According to lab measurements, POBr3 has a melting point of 55.7 °C.
In the laboratory, FeSO4(H2O)7 (monoclinic) shows a melting point of 64 °C.
According to lab measurements, AgLa3GeS7 (hexagonal, congruent, approximate) has a melting point of 1196 °C.
According to lab measurements, MoSi2 (rounded to nearest 100 °C) has a melting point of 2100 °C.
In the laboratory, Nb3Si shows a melting point of 1980 °C.
In the laboratory, LiNbO3 (R3c, ilmenite) shows a melting point of 1253 °C.
According to lab measurements, AsI3 has a melting point of 143 °C.
In the laboratory, SrCO3 shows a melting point of 1494 °C.
In the laboratory, Cs2LiLaI6 (doped with 5 mol% Ce3+) shows a melting point of 476 °C.
According to lab measurements, ZrO2 (cubic) has a melting point of 2715 °C.
According to lab measurements, Nb3Ga (incongruent) has a melting point of 1860 °C.
In the laboratory, EuAlF5 shows a melting point of 845 °C.
In the laboratory, Cs3CrCl6 shows a melting point of 838 °C.
According to lab measurements, BiBr3 has a melting point of 216.8 °C.
In the laboratory, Al (99.5% purity) shows a melting point of 660 °C.
According to lab measurements, Rb (body-centered cubic) has a melting point of 38.6 °C.
According to lab measurements, HoI3 has a melting point of 989 °C.
In the laboratory, S (orthorhombic α) shows a melting point of 112 °C.
According to lab measurements, K0.51Na0.49NO3 (minimum melting point of solid solution series) has a melting point of 223 °C.
According to lab measurements, U0.958Zr0.042Al2 (Fd-3m, MgCu2 type (C15), solidus) has a melting point of 1610 °C.
According to lab measurements, Cu2FeSiSe4 (incongruent) has a melting point of 781 °C.
According to lab measurements, NO (solid) has a melting point of -167 °C.
According to lab measurements, (H3PO4)2(H2O)1 has a melting point of 29 °C.
In the laboratory, CaMgSi2O6 (diopside, upper limit of small melting range) shows a melting point of 1391.5 °C.
According to lab measurements, LiCl has a melting point of 613 °C.
In the laboratory, SOCl2 shows a melting point of -106 °C.
According to lab measurements, KSr2Br5 (congruent) has a melting point of 570 °C.
In the laboratory, W (fibre) shows a melting point of 3400 °C.
According to lab measurements, LiNO3 (trigonal) has a melting point of 252 °C.
According to lab measurements, Mg3(VO4)2 (incongruent) has a melting point of 1150 °C.
According to lab measurements, Ti has a melting point of 1683 °C.
According to lab measurements, LiNbO3 (approximate, about 6% Li-deficient crystal) has a melting point of 1260 °C.